{"formula": "Pd3Te", "source": "lab-measured", "superconducting temperature [K]": 0.76}
{"formula": "K0.05MoO2 (P21/c, monoclinic MoO2 type, oxygen-deficient, nominal K content, approximate onset, superconducting fraction only about 0.4%)", "source": "lab-measured", "superconducting temperature [K]": 9.5}
{"formula": "TlBa2Ca3Cu4O11 (P4/mmm, highest Tc)", "source": "lab-measured", "superconducting temperature [K]": 122}
{"formula": "La2O2Bi3Ag0.6In0.4S6 (polycrystal, nominal composition)", "source": "lab-measured", "superconducting temperature [K]": 0.4}